Values from experiment

[experimental] Na2MnCl4 (Sr2PbO4 type): unit cell = a = 6.93 Å, b = 11.86 Å, c = 3.86 Å
[experimental] Al(OH)3 (gibbsite, monoclinic): unit cell = a = 9.719 Å, b = 5.071 Å, c = 8.641 Å
[experimental] LuC2 (Fm-3m, β, cubic KCN type, high-temperature phase): unit cell = a = 5.505 Å
[experimental] PdTe (P63/mmc, NiAs type): unit cell = a = 4.127 Å
[experimental] Be2BO3(OH)(H2O) (P321, powder): unit cell = a = 4.43 Å, c = 5.34 Å
[experimental] Zr (Im-3m, beta, body-centered cubic): unit cell = a = 3.609 Å
[experimental] YbRh (Pm-3m, CsCl type, stoichiometric composition): unit cell = a = 3.347 Å
[experimental] Ba2S3 (I41md): unit cell = a = 6.112 Å, c = 15.95 Å